Reported measurements

MnO (Fm-3m, NaCl type) | lab-measured | melting point 1780 °C
H2 (solid, approximate) | lab-measured | melting point -259 °C
CsTiBr3 | lab-measured | melting point 855 °C
Cd(NO3)2(H2O)4 | lab-measured | melting point 60 °C
PrNi (Cmcm, CrB type) | lab-measured | melting point 730 °C
Pt0.95Au0.05 | lab-measured | melting point 1660 °C
Sb2O3 (Pccn, valentinite) | lab-measured | melting point 656 °C
Pb (Fm-3m, fcc) | lab-measured | melting point 327 °C
Pu2C3 (incongruent (peritectic), approximate) | lab-measured | melting point 2050 °C
TaN (hexagonal) | lab-measured | melting point 3090 °C
CeSn2 | lab-measured | melting point 1140 °C
Na2(SO4)0.368(CO3)0.632 (minimum melting point of solid solution series) | lab-measured | melting point 828 °C
Ni3B | lab-measured | melting point 1160 °C
AgGaSe2 (I-42d, chalcopyrite) | lab-measured | melting point 840 °C
Y3Al5O12 (Ce-doped) | lab-measured | melting point 1970 °C
ReBe2 | lab-measured | melting point 2000 °C
H2Se | lab-measured | melting point -66 °C
BeO | lab-measured | melting point 2560 °C
HfO2 | lab-measured | melting point 2840 °C
K2Ge4O9 | lab-measured | melting point 1080 °C
SbI3 | lab-measured | melting point 167 °C
ReAl2 (incongruent) | lab-measured | melting point 1480 °C
H2SeO4(H2O)6 (incongruent) | lab-measured | melting point -68 °C
Cr5Si3 | lab-measured | melting point 1720 °C
Li2In2SiS6 (monoclinic) | lab-measured | melting point 858 °C
FeVO4 (P-1) | lab-measured | melting point 850 °C
GaI3 (monoclinic) | lab-measured | melting point 210 °C
Mn (99.4% Mn) | lab-measured | melting point 1240 °C
K2Mo3O10 | lab-measured | melting point 568 °C
As (metallic) | lab-measured | melting point 814 °C
HBO2 (α (cubic), congruent, under water vapour pressure) | lab-measured | melting point 236 °C
LiBH4 (melts with decomposition) | lab-measured | melting point 280 °C